{"formula": "C (Fd-3m, film, diamond, CVD film, 60-170 um thick, 773 K)", "source": "measured", "thermal conductivity [W/(m K)]": 306}
{"formula": "BeO (ceramic, over 99% pure, 99% dense, 298 K)", "source": "measured", "thermal conductivity [W/(m K)]": 310}
{"formula": "Fe (ferrite, 300 K)", "source": "measured", "thermal conductivity [W/(m K)]": 78}
{"formula": "Sb2Te3 (module leg made from commercial powder, 293 K)", "source": "measured", "thermal conductivity [W/(m K)]": 0.8}
{"formula": "Pd (smoothed fit to data, 298 K)", "source": "measured", "thermal conductivity [W/(m K)]": 72}
{"formula": "Si3N4 (ceramic, hot-pressed)", "source": "measured", "thermal conductivity [W/(m K)]": 29}
{"formula": "SiO2 (quartz, along c, 273 K)", "source": "measured", "thermal conductivity [W/(m K)]": 13}
{"formula": "Cu (residual resistivity ratio 300, 240 K)", "source": "measured", "thermal conductivity [W/(m K)]": 409}
{"formula": "Sr (fcc, 293 K)", "source": "measured", "thermal conductivity [W/(m K)]": 33}
{"formula": "Cu (77 K)", "source": "measured", "thermal conductivity [W/(m K)]": 600}
{"formula": "Ti (polycrystal, commercially pure, ASTM grade 3, 1088 K)", "source": "measured", "thermal conductivity [W/(m K)]": 22}
{"formula": "Cd (573 K)", "source": "measured", "thermal conductivity [W/(m K)]": 89}
{"formula": "UN (2000 K)", "source": "measured", "thermal conductivity [W/(m K)]": 31}
{"formula": "Bi2Te3 (n-type, doped, parallel to cleavage plane, in the basal plane)", "source": "measured", "thermal conductivity [W/(m K)]": 1.9}
{"formula": "ZrSiO4 (ceramic, zircon, sintered, 5-15% porosity, 373 K)", "source": "measured", "thermal conductivity [W/(m K)]": 6.3}
{"formula": "Cr (250 K)", "source": "measured", "thermal conductivity [W/(m K)]": 99}
{"formula": "BaTiO3 (200 K)", "source": "measured", "thermal conductivity [W/(m K)]": 5.9}
{"formula": "LaB6 (ceramic, 293 K)", "source": "measured", "thermal conductivity [W/(m K)]": 48}
{"formula": "TiB2 (hexagonal)", "source": "measured", "thermal conductivity [W/(m K)]": 109}
{"formula": "Na (250 K)", "source": "measured", "thermal conductivity [W/(m K)]": 143}
{"formula": "Mg (573 K)", "source": "measured", "thermal conductivity [W/(m K)]": 157}
{"formula": "HfN (100 K)", "source": "measured", "thermal conductivity [W/(m K)]": 18}
{"formula": "Bi0.5Sb1.5Te3 (polycrystal, p-type, nominal composition, melt-grown, along freezing direction, approximate, in the basal plane, 298 K)", "source": "measured", "thermal conductivity [W/(m K)]": 1.4}
{"formula": "Pt (fcc, 273 to 373 K)", "source": "measured", "thermal conductivity [W/(m K)]": 69}
{"formula": "C (graphite, pyrolytic graphite, density 1.9 g/cm3, in the basal plane)", "source": "measured", "thermal conductivity [W/(m K)]": 1300}
{"formula": "K1.25Pb3.50Bi7.25Se15 (polycrystal, ingot, corrected for radiative losses)", "source": "measured", "thermal conductivity [W/(m K)]": 1.3}
{"formula": "Fe0.879Si0.121 (polycrystal, Fe-6.5 wt% Si, rapidly quenched ribbon, 304 K)", "source": "measured", "thermal conductivity [W/(m K)]": 19}
{"formula": "Al2O3 (hexagonal)", "source": "measured", "thermal conductivity [W/(m K)]": 30}
{"formula": "Al2O3 (bulk material, polymorph uncertain)", "source": "measured", "thermal conductivity [W/(m K)]": 36}
{"formula": "Se (along c, 300 K)", "source": "measured", "thermal conductivity [W/(m K)]": 4.5}
{"formula": "Bi (in the basal plane, 300 K)", "source": "measured", "thermal conductivity [W/(m K)]": 9.8}
{"formula": "AlN (ceramic, middle of five commercial grades, 298 K)", "source": "measured", "thermal conductivity [W/(m K)]": 170}